Values from experiment

formula & method & core-level binding energy [eV] \\
\hline
SiO2 (amorphous, film, 2p, vapour deposited, for Si) & experiment & 103.4 \\
LiNi0.77Co0.1Mn0.1Cr0.03O2 (2p3/2, second fitted Ni2+ component, C 1s = 284.6 eV, for Ni) & experiment & 854.3 \\
SiN0.87 (amorphous, film, Si 2p peak maximum, hydrogenated film, referenced to Ar 2p3/2 set at 242 eV, for Si) & experiment & 101.3 \\
NaF (1s, C 1s = 285.0 eV reference, for F) & experiment & 684.8 \\
YBa2Cu3O7 (1s (K), for O) & experiment & 528.9 \\
Sc (3s, relative to Fermi level, for Sc) & experiment & 51.1 \\
Sn (3s, for Sn) & experiment & 884.7 \\
CuO (powder, Cu 2p3/2, CuO component in Cu2O/CuO mixture, for Cu) & experiment & 934.2 \\
ZrO2 (O 1s, for O) & experiment & 529.7 \\
Zn (3p, average of unresolved doublet, for Zn) & experiment & 87 \\
NbS1.6 (Nb 3d5/2, C 1s = 285 eV reference, for Nb) & experiment & 203.9 \\
Zr (2s, for Zr) & experiment & 2530.9 \\